Experimental results

Fe3O4 (magnetite, spinel, 298 K) by measurement -> elastic constant C11 270 GPa
SiO2 (α, 298 K) by measurement -> elastic constant C11 86.8 GPa
Ag (Fm-3m, fcc, 298 K) by measurement -> elastic constant C11 124 GPa
Fe3O4 (Fd-3m, magnetite, spinel, 298 K) by measurement -> elastic constant C11 275 GPa
Mo (Im-3m, bcc) by measurement -> elastic constant C11 465 GPa
SiO2 (α-quartz) by measurement -> elastic constant C11 85.1 GPa
Li (Im-3m, bcc, adiabatic, 78 K) by measurement -> elastic constant C11 14.8 GPa
Bi12GeO20 (I23, 300 K) by measurement -> elastic constant C11 128 GPa
NaClO3 (299 K) by measurement -> elastic constant C11 48.9 GPa
MgO (1473 K) by measurement -> elastic constant C11 209.1 GPa
Fe (300 K) by measurement -> elastic constant C11 233.1 GPa
Co (hexagonal, adiabatic, 298 K) by measurement -> elastic constant C11 307 GPa
AgMg (Pm-3m, B2, 298 K) by measurement -> elastic constant C11 84 GPa
LiCl (300 K) by measurement -> elastic constant C11 49.4 GPa
Ba8Ga16Ge30 (298 K) by measurement -> elastic constant C11 110 GPa
In (extrapolated to 0 K, normal state, 0 K) by measurement -> elastic constant C11 53.9 GPa
LiTaO3 (trigonal, 293 K) by measurement -> elastic constant C11 237.8 GPa
In (bct, 300 K) by measurement -> elastic constant C11 45.1 GPa
KI (Fm-3m, rocksalt) by measurement -> elastic constant C11 27.4 GPa
FeSiO3 (ferrosilite, 298 K) by measurement -> elastic constant C11 198 GPa
Al (fcc) by measurement -> elastic constant C11 106.8 GPa
Cu0.55Zn0.45 (β) by measurement -> elastic constant C11 119 GPa
MgAl2O4 (Fd-3m, spinel, natural crystal, adiabatic, cation-disordered by quenching from about 1060 K, 298 K) by measurement -> elastic constant C11 282.1 GPa
Ag0.97Sn0.03 by measurement -> elastic constant C11 121 GPa
Al68.7Pd21.7Mn9.6 (icosahedral quasicrystal) by measurement -> elastic constant C11 215 GPa
LiNbO3 (constant electric field) by measurement -> elastic constant C11 200 GPa
KCl (adiabatic) by measurement -> elastic constant C11 40.95 GPa
La3Ga5.5Ta0.5O14 (langasite type) by measurement -> elastic constant C11 188.52 GPa
Cu0.96Zn0.04 (α) by measurement -> elastic constant C11 163.3 GPa
(ZrO2)0.8448(Y2O3)0.1552 (cubic, 673 K) by measurement -> elastic constant C11 379.5 GPa
Co (hexagonal, 298 K) by measurement -> elastic constant C11 307.1 GPa
Ti0.706V0.294 (bcc) by measurement -> elastic constant C11 140.02 GPa